Values from experiment

[lab-measured] V5O9 (mean in octahedron 2 (V3-V4), for V-O): bond length = 1.969 Å
[lab-measured] Ca0.97Na0.03FFeAs (P4/nmm, ZrCuSiAs type, for Fe-As): bond length = 2.4 Å
[lab-measured] MgTe (P63mc, wurtzite, for Mg-Te): bond length = 2.75 Å
[lab-measured] Sr2P2O7 (Pnma, α, to bridging oxygen of diphosphate, for P-O, 298 K): bond length = 1.61 Å
[lab-measured] B4C (within CBC chain, for B-C): bond length = 1.435 Å
[lab-measured] Fe80B20 (amorphous, for Fe-Fe): bond length = 2.57 Å
[lab-measured] H2O (P63/mmc, ice Ih, hydrogen-bonded O...O parallel to the sixfold axis, for O-O, along c): bond length = 2.752 Å
[lab-measured] Ni2SiO4 (Fd-3m, γ (spinel), average metal-oxygen distance, for Ni-O): bond length = 2.061 Å
[lab-measured] Hg3O2Cl2 (P21/c, Hg2 site, shorter Hg-Cl distance, for Hg-Cl): bond length = 2.66 Å
[lab-measured] NaNO3 (soda-niter, for Na-O): bond length = 2.42 Å
[lab-measured] Nd (Im-3m, β, bcc, phase stable above 1135 K, for Nd-Nd): bond length = 3.58 Å
[lab-measured] Cs2GeP4O13 (P-1, Cs2TiP4O13 type, shortest bond, for Ge-O): bond length = 1.86 Å
[lab-measured] Ge (amorphous, film, sputtered at 425 K substrate temperature, for Ge-Ge): bond length = 2.47 Å
[lab-measured] RbIO3 (perovskite, for Rb-O): bond length = 3.2 Å
[lab-measured] Pd (fcc, for Pd-Pd): bond length = 2.74 Å
[lab-measured] K2FeF5 (Pna21, K2FeF5 type, terminal F, for Fe-F): bond length = 1.88 Å
[lab-measured] H2O (ice I, hydrogen-bonded oxygen-oxygen distance, for O-O): bond length = 2.76 Å
[lab-measured] LaMnO3 (orthorhombic perovskite, shortest of three Mn-O distances, Jahn-Teller distorted, for Mn-O): bond length = 1.91 Å
[lab-measured] BN (threefold-coordinated form, for B-N): bond length = 1.45 Å
[lab-measured] CuS (P63/mmc, covellite, Cu(2) site, longest, for Cu-S): bond length = 2.34 Å
[lab-measured] Co(NH3)4(NO2)2NO3(H2O) (P212121, trans isomer, N of ammonia ligand, for Co-N): bond length = 1.97 Å
[lab-measured] HoBr3 (for Ho-Br): bond length = 2.825 Å
[lab-measured] H2O (ice Ih, apparent, disordered H, corrected for thermal motion, for O-H, along c, 123 K): bond length = 1.008 Å
[lab-measured] H3NSO3 (Pbca, for S-N, 78 K): bond length = 1.775 Å
[lab-measured] ZnFe2O4 (for Fe-O): bond length = 2.04 Å
[lab-measured] TiMn2 (P63/mmc, MgZn2 type, for Mn-Mn): bond length = 2.37 Å
[lab-measured] RbH (for Rb-H): bond length = 3.025 Å
[lab-measured] LaB2C2 (P-42c, powder, tetragonal, for La-B): bond length = 2.885 Å
[lab-measured] Sr2GeS4 (P21/m, monoclinic, shortest, Sr(1)-S(2), for Sr-S): bond length = 2.96 Å
[lab-measured] ZnO (bulk sample, first O shell, for Zn-O, 20 K): bond length = 1.96 Å
[lab-measured] UO2(OH)2 (β, shortest bond, in uranyl group, for U-O): bond length = 1.81 Å
[lab-measured] Sc3CoC4 (Sc(1) site, for Sc-C): bond length = 2.3761 Å